Measured properties

SiC (ceramic, pressureless sintered, 0% open porosity) | measured | Poisson's ratio 0.17
PbF2 (Fm-3m, fluorite, Hill average of single-crystal elastic constants, 300 K) | measured | Poisson's ratio 0.333
MgO (isotropic-solid value) | measured | Poisson's ratio 0.173
Cr (cubic, 298 K) | measured | Poisson's ratio 0.2134